MoO3 by measurement -> formation enthalpy -760 kJ/mol
Ta2C (hexagonal, 298 K) by measurement -> formation enthalpy -208 kJ/mol
Mn2O3 (orthorhombic) by measurement -> formation enthalpy -958 kJ/mol
UO2(OH)2 (β, 298.15 K) by measurement -> formation enthalpy -1530 kJ/mol
H3OUF6 (298.15 K) by measurement -> formation enthalpy -2640 kJ/mol
CdSe by measurement -> formation enthalpy -136 kJ/mol
Ni3Sn2 (P63/mmc, NiAs type, 298 K) by measurement -> formation enthalpy -157 kJ/mol
CaSiO3 (β, 298 K) by measurement -> formation enthalpy -1640 kJ/mol